Values from experiment

GaAs (F-43m, zincblende, 298 K) by measurement -> unit cell a = 5.646 Å